Measured properties

## KNd(SO4)2(H2O)1 (at 589 nm, greatest principal value)
Measured results
refractive index: 1.602

## CdTe (at 10600 nm, cubic)
Measured results
refractive index: 2.69

## SiO2 (P42/mnm, at 589 nm, stishovite, synthetic, in the basal plane)
Measured results
refractive index: 1.799

## Na2Ru(NO2)5(H2O)2 (at 589 nm, middle principal value)
Measured results
refractive index: 1.5943

## Fe2O3 (R-3c, at 656 nm, hematite, along c)
Measured results
refractive index: 2.797

## MgS (Fm-3m, at 589 nm, B1)
Measured results
refractive index: 2.271

## PbF2 (film, at 1000 nm, evaporated)
Measured results
refractive index: 1.7

## TiO2 (at 10600 nm)
Measured results
refractive index: 1.445

## ZrO2 (film, at 550 nm, substrate at 473 K)
Measured results
refractive index: 2.05

## Se (at 4000 nm, trigonal, along c)
Measured results
refractive index: 3.547

## NH4VO3 (Pbcm, at 589 nm, middle principal value)
Measured results
refractive index: 1.9

## Y3Al5O12 (Ia-3d, at 1000 nm, garnet)
Measured results
refractive index: 1.8197

## BaCe(CO3)2F (R-3m, at 589 nm, huanghoite, along c)
Measured results
refractive index: 1.603

## ZnTh(NO3)6(H2O)8 (at 589 nm, greatest principal value)
Measured results
refractive index: 1.538

## FeCr2O4 (chromite)
Measured results
refractive index: 2.0965

## MgKH(CO3)2(H2O)4 (at 589 nm, triclinic, greatest principal value)
Measured results
refractive index: 1.542